Measured properties

| formula | magnetic order, experimental |
|---|---|
| Nd0.5Sr0.5MnO3 (CE-type, charge-ordered state) | antiferromagnetic |
| FeSb2O4 (P42/mbc) | antiferromagnetic |
| KO2 (VI) | antiferromagnetic |
| KNiF3 | antiferromagnetic |